Reported measurements

[lab-measured] Ag: work function = 4.3 eV
[lab-measured] Bi: work function = 4.28 eV
[lab-measured] Pd (Fm-3m, polycrystal, fcc): work function = 5.55 eV
[lab-measured] Pt (measured in UHV): work function = 5.3 eV
[lab-measured] Bi: work function = 4.1 eV
[lab-measured] Pb (Fm-3m, fcc): work function = 4.25 eV
[lab-measured] ZrO2 (effective work function, 2000 K): work function = 3.9 eV
[lab-measured] Rh (polycrystal): work function = 4.8 eV
[lab-measured] Si (Fd-3m, (100) face, diamond, clean 2x1 reconstructed surface, mean value, shifts about 0.15 eV with strong doping): work function = 5 eV
[lab-measured] Pd (after 1000 h outgassing at 900 K): work function = 4.97 eV
[lab-measured] Ga (mean of literature values): work function = 3.96 eV
[lab-measured] Ag: work function = 4.06 eV
[lab-measured] Tm (polycrystal): work function = 3.1 eV
[lab-measured] Pt (mean of several measurements): work function = 5.29 eV
[lab-measured] W (Richardson work function, ribbon surface 3 deg off (311) and 7.5 deg off (211)): work function = 4.18 eV
[lab-measured] Pr (dhcp): work function = 2.7 eV
[lab-measured] LaB6 (mean value, thermionic emitter): work function = 2.7 eV
[lab-measured] TaSi2 (298 K): work function = 4.71 eV
[lab-measured] C (graphite, freshly cleaved HOPG): work function = 4.45 eV
[lab-measured] Ca (Fm-3m, face centered cubic): work function = 2.87 eV
[lab-measured] Ho2O3 (effective work function, Richardson constant 120, 1600 K): work function = 3.2 eV
[lab-measured] Ta: work function = 4.07 eV
[lab-measured] GaAs (zincblende, 300 K): work function = 4.7 eV
[lab-measured] Ni (approximate): work function = 4.91 eV
[lab-measured] Pb: work function = 4.15 eV
[lab-measured] Ni ((100) face, fcc): work function = 5.27 eV
[lab-measured] Pt (polycrystal, average over exposed faces, mean of several experiments): work function = 5.35 eV
[lab-measured] BaB6: work function = 3.4 eV
[lab-measured] Pt ((100) face, 5x1 reconstructed surface): work function = 5.67 eV
[lab-measured] Bi (relatively uncertain): work function = 4.22 eV
[lab-measured] ThO2 (Richardson constant 21): work function = 2.71 eV
[lab-measured] ZrO2 (film, polycrystalline): work function = 3.1 eV